compound & method & refractive index \\
\hline
MgHPO4(H2O)3 & experiment & 1.5196 \\
Pt (film, at 122 nm, evaporated) & experiment & 1.28 \\
Na4BeAlSi4O12Cl (at 589 nm, beryllosodalite, cubic) & experiment & 1.495 \\
(UO3)3(H2O)5 (at 589 nm, least principal value) & experiment & 1.735 \\
BaMnF4 (at 589 nm, greatest principal value) & experiment & 1.505 \\
ZnS (infrared ATR crystal) & experiment & 2.26 \\
Al3(PO4)2(OH)3(H2O)9 (at 589 nm, kingite, single value) & experiment & 1.514 \\
MnSiO3 (at 589 nm, middle principal value) & experiment & 1.735 \\